Laboratory data

compound	Seebeck coefficient (measured) [μV/K]
Pt (300 K)	-4.9
In0.16Ga0.84N (film, 1e+18 carriers per cm³, n-type, in the basal plane, 300 K)	-335